Values from experiment

Experiments find that In2O3 (film, Mo-doped, spray deposited, Hall) has an electron mobility of 34 cm²/(V s).